Laboratory data

- Kr (fcc, sublimation energy, Einstein model analysis): cohesive energy (measured) 0.12 eV per atom
- Si (four-coordinate structure): cohesive energy (measured) 4.75 eV per atom
- HfCl4: cohesive energy (measured) 4.33 eV per atom
- Ge (Fd-3m, diamond): cohesive energy (measured) 3.9 eV per atom
- Ba (Im-3m, bcc): cohesive energy (measured) 1.86 eV per atom
- Mg (hcp): cohesive energy (measured) 1.53 eV per atom
- NbN (Fm-3m, NaCl type): cohesive energy (measured) 7.405 eV per atom
- Mn (298 K): cohesive energy (measured) 2.99 eV per atom
- Ir (0 K): cohesive energy (measured) 6.93 eV per atom
- La (hexagonal): cohesive energy (measured) 4.49 eV per atom
- ZrCl4: cohesive energy (measured) 4.28 eV per atom
- Sb (0 K): cohesive energy (measured) 2.63 eV per atom
- V: cohesive energy (measured) 5.19 eV per atom
- GaBr3: cohesive energy (measured) 2.64 eV per atom
- Ti (heat of sublimation, 298 K): cohesive energy (measured) 4.864 eV per atom
- K2Te: cohesive energy (measured) 2.52 eV per atom
- Au: cohesive energy (measured) 4 eV per atom
- Zr (sublimation energy): cohesive energy (measured) 6.316 eV per atom
- GaN (printed per chemical bond, four bonds per atom pair): cohesive energy (measured) 4.48 eV per atom
- Na (0 K): cohesive energy (measured) 1.13 eV per atom
- Co: cohesive energy (measured) 4.4152 eV per atom
- Ga (sublimation enthalpy to monatomic gas at 298 K, 298 K): cohesive energy (measured) 2.8187 eV per atom
- Pb (heat of atomization): cohesive energy (measured) 2.01 eV per atom
- As (sublimation energy): cohesive energy (measured) 3.14 eV per atom
- Ir (heat of sublimation at 298 K, 298 K): cohesive energy (measured) 6.9 eV per atom
- Ba: cohesive energy (measured) 1.8 eV per atom
- VC (Fm-3m, NaCl type): cohesive energy (measured) 7.315 eV per atom
- Mo (heat of sublimation at 298 K, 298 K): cohesive energy (measured) 6.86 eV per atom
- Cr2O3 (rhombohedral, atomization enthalpy at 298 K, 298 K): cohesive energy (measured) 5.57 eV per atom
- ReBr3: cohesive energy (measured) 3.33 eV per atom
- Os (standard sublimation enthalpy): cohesive energy (measured) 8.13 eV per atom
- Co (standard sublimation enthalpy): cohesive energy (measured) 4.42 eV per atom